Reported measurements

## Ba3La2Ti2Nb1.5Ta0.5O15 (ceramic, at microwave frequency)
Experimental results
static permittivity: 48

## (Pb0.5Ca0.5)0.98Nd0.02(Fe0.5Nb0.5)O3 (ceramic, microwave frequency)
Experimental results
static permittivity: 110